Reported measurements

Experiment gives AgHgAsS3 (C2/c, at 700 nm, laffittite, R2, higher of two polarisations) a reflectance of 28.9 %.
Experiments find that Pd6SnTe2 (I4/mmm, at 470 nm, kojonenite, natural grain, Ro, in the basal plane) has a reflectance of 55 %.
Experiment gives K (at 665 nm, computed from measured optical constants) a reflectance of 93.8 %.
Experiment gives Ni9Sb2S8 (P4/mmm, at 580 nm, tučekite, R1, polished section, natural mineral with minor Fe, Co) a reflectance of 47.6 %.
Experiment gives Ag (film, at 700 nm) a reflectance of 99 %.
Experiments find that CuS (P63/mmc, at 589 nm, covellite, along c) has a reflectance of 21.7 %.
Experiments find that W (at 248 nm) has a reflectance of 50.5 %.
Experiment gives Cu6Hg3Sb4S12 (at 580 nm, gruzdevite) a reflectance of 32.7 %.
Experiments find that Bi (at 546 nm) has a reflectance of 66.7 %.
Experiment gives Cu2FeSn3S8 (I41/a, at 640 nm, rhodostannite, R2, polished section of natural mineral) a reflectance of 30.7 %.
Experiments find that MnS (alabandite, polished mineral) has a reflectance of 23 %.
Experiments find that ZnFe2O4 (Fd-3m, franklinite, green light, polished section, natural mineral) has a reflectance of 16.5 %.
Experiment gives Cu9S5 (at 640 nm, digenite, natural mineral, polished section) a reflectance of 19.3 %.
Experiments find that Ni (at 400 nm, polished, near-normal incidence) has a reflectance of 53.3 %.
Experiments find that Tl2Sb6As4S16 (Pna21, at 400 nm, pierrotite, R1, lower reflectance of polished section) has a reflectance of 35.9 %.
Experiment gives Ni (at 800 nm, thick layer) a reflectance of 70 %.
Experiment gives FeO(OH) (Pnma, at 600 nm, goethite, maximum) a reflectance of 14 %.
Experiments find that PdBiTe (P213, at 580 nm, michenerite) has a reflectance of 59.2 %.
Experiment gives Ge (at 206.6 nm, derived from measured optical constants, 298 K) a reflectance of 65.3 %.
Experiments find that KI (at 52000 nm, residual-ray band) has a reflectance of 2.2 %.
Experiments find that Pt2FeNi (at 640 nm, tetragonal) has a reflectance of 60.9 %.
Experiments find that CuPb13Sb7S24 (meneghinite, in air, upper value of bireflectance) has a reflectance of 45.9 %.
Experiments find that Ni (at 650 nm, electrolytic, polished) has a reflectance of 66.6 %.
Experiment gives TiO2 (P42/mnm, rutile, visible light) a reflectance of 20 %.